Values from experiment

[measured] KNO3 (orthorhombic, along b, 298 K): static permittivity = 5
[measured] La0.9667Mg0.45Ti0.55O3 (ceramic, microwave frequency): static permittivity = 28
[measured] Y2O3 (ceramic, plasma-sprayed coating, at 1 MHz): static permittivity = 12
[measured] LiTaO3 (at 1 kHz, approximate, 298 K): static permittivity = 47
[measured] SiO2 (amorphous, fused quartz): static permittivity = 3.7
[measured] BiNbO4 (ceramic, at microwave frequency): static permittivity = 43
[measured] Na2HAsO4(H2O)12 (second principal value, monoclinic crystal): static permittivity = 5.9
[measured] Sr1.86Ca0.14NaNb5O15 (ceramic, tungsten bronze, at 1 MHz, CO2 laser sintered, 97.5% dense, 298 K): static permittivity = 1420